Experimental results

## SiC (P63mc, film, (0001) face, 4H, n-type, as deposited, with Au)
Experimental results
Schottky barrier for electrons: 1.8 eV

## In0.52Al0.48As (n-type, in situ electrochemical metal deposition, with Pt)
Experimental results
Schottky barrier for electrons: 0.89 eV

## Si (n-type Si, with NiSi)
Experimental results
Schottky barrier for electrons: 0.66 eV

## InP (n-type, with Pd)
Experimental results
Schottky barrier for electrons: 0.454 eV

## Si ((111) face, type A epitaxial interface, with NiSi2)
Experimental results
Schottky barrier for electrons: 0.62 eV

## GaAs (n-type, with Mn)
Experimental results
Schottky barrier for electrons: 0.81 eV

## Si (with Al)
Experimental results
Schottky barrier for electrons: 0.6 eV

## GaN (2.9e+17 carriers per cm³, neutron-irradiated 20 h (DEN area), Ge-transmutation-doped n-type, at 1 MHz, with Pt)
Experimental results
Schottky barrier for electrons: 0.845 eV

## GaP (with Au, 300 K)
Experimental results
Schottky barrier for electrons: 1.3 eV

## GaAs ((110) face, n-type, CE surface, with Au, 300 K)
Experimental results
Schottky barrier for electrons: 0.94 eV

## GaN (5 nm metal film, annealed 450 C in N2, with W)
Experimental results
Schottky barrier for electrons: 0.69 eV

## GaAs (n-type, with Pd)
Experimental results
Schottky barrier for electrons: 0.865 eV